Measured properties

composition	core-level binding energy (experimental) [eV]
CsPbBr3 (Pnma, orthorhombic perovskite, 4f7/2, for Pb)	137.6
Zr (4s1/2, for Zr)	52
Fe2O3 (Fe 2p, for Fe)	710
Ta2O5 (film, 1s, FCAD film, C 1s at 285 eV, for O)	530.6
Bi12O15Cl6 (powder, 1s, C 1s at 284.6 eV, nanosheets about 20 nm thick, for O)	529.4
Cs11O3 (5p3/2, Cs in Cs11O3 cluster, for Cs)	11.6
Si (Si 2p, for Si)	99.6
Hf (3p3/2, for Hf)	2107
Bi (4p3/2, for Bi)	679
Cu1.75S (film, orthorhombic anilite, 2p1/2, for S)	163
As40Se45Sb15 (amorphous, film, As 3d, as-prepared film, for As)	42.81
Ho2O3 (3d5/2, for Ho)	1351
TiO2 (I41/amd, polycrystal, anatase, 1s, bulk oxide component, nanocrystalline, for O)	530.6
Pr (4s1/2, for Pr)	304
Pb2P2S6 (5d3/2, C 1s at 285.0 eV, for Pb)	22.1
K2SiO3 (amorphous, O 1s, non-bridging oxygen, glass, for O)	529.71
Zn0.9Co0.1O (film, Co 2p1/2, nominal composition, sputtered at 120 W, C 1s at 285 eV, for Co)	797.16
MoS2 (2H, 3d5/2, commercial bulk sample, approximate, for Mo)	230
GaSe (Se 3d, for Se)	54
LiNi0.75Co0.15Mn0.1O2 (R-3m, 2p3/2, Ni3+ component, for Ni)	855.1
NiO (2p3/2, C 1s reference 284.6 eV, for Ni)	854
ZrC (film, 1s, ZrC component in Zr-C coating with 79 at.% C, for C, 298 K)	282.7
La0.6Sr0.4MnO3 (powder, 2p3/2, Mn3+ component, surface, for Mn)	641.9
MoS2 (monolayer, 2H, 3d5/2, for Mo)	229.7